Reported measurements

compound, source, resistivity [μΩ cm]
Co0.61Ni0.39 (electrodeposited), lab-measured, 12